## CaO (lime, mean of distances under 3 A, for Ca-O)
Measured results
bond length: 2.4 Å

## Co(NH3)5Cl3 (for Co-Cl)
Measured results
bond length: 2.3 Å